Reported measurements

MgO (isothermal, 298 K) by measurement -> pressure derivative of the bulk modulus 4.54